Experimental results

Experiment gives Ag (at 800 nm, thick layer) a reflectance of 97 %.

Experiment gives CoAl (Pm-3m, at 570 nm, CsCl structure, polished and annealed, hemispherical collection, 298 K) a reflectance of 44.7 %.

Experiment gives Au (at 500 nm, polished, near-normal incidence) a reflectance of 41.5 %.

Experiments find that SnO2 (cassiterite, visible light, in the basal plane) has a reflectance of 11 %.

Experiment gives Pt (Fm-3m, at 400 nm, fcc, natural mineral, polished section) a reflectance of 57 %.

Experiment gives SnO2 (cassiterite, white-light average, not a single wavelength) a reflectance of 13 %.

Experiment gives Fe0.898S (at 589 nm, hexagonal pyrrhotite, 47.3 at. % metals, along c) a reflectance of 40.7 %.

Experiments find that Cu2O (cuprite, green light) has a reflectance of 30 %.

Experiment gives Ni (at 488 nm) a reflectance of 57 %.

Experiments find that Al (at 600 nm) has a reflectance of 90 %.

Experiments find that PbCuAsS3 (Pmn21, at 580 nm, seligmannite, R1 polarisation) has a reflectance of 31.6 %.

Experiment gives CoAsS (at 420 nm, cobaltite) a reflectance of 49 %.

Experiment gives PbTe (Fm-3m, at 400 nm, altaite) a reflectance of 65.1 %.

Experiments find that Al (film, at 10000 nm, normal incidence, mirror coating) has a reflectance of 98.7 %.

Experiments find that PdBi (at 580 nm, sobolevskite, R1, lower reflectance of anisotropic grain) has a reflectance of 55.5 %.

Experiments find that C (P63/mmc, at 700 nm, graphite, minimum) has a reflectance of 8 %.